formula, source, bond length [Å]
"Ce7Ni2Si5 (Pnma, shortest Ni-Si distance, for Ni-Si)", experimental, 2.2
"H3PO4 (P21/c, monoclinic, to O(III), for P-O, 298 K)", experimental, 1.6